## ZnSiAs2 (I-42d, 2.2e+16 carriers per cm³, chalcopyrite, doped with 1 wt% Mn, p-type, 293 K)
Lab-measured results
hole mobility: 1.33 cm²/(V s)

## GaSb (1e+17 carriers per cm³, undoped, p-type, Hall, 77 K)
Lab-measured results
hole mobility: 1275 cm²/(V s)

## CdSnAs2 (I-42d, chalcopyrite, 300 K)
Lab-measured results
hole mobility: 190 cm²/(V s)

## Ge (approximate, 298 K)
Lab-measured results
hole mobility: 2000 cm²/(V s)